Measured properties

BaIrO3 (powder, 6H) was studied experimentally, and its monoclinic angle β equals 91 °.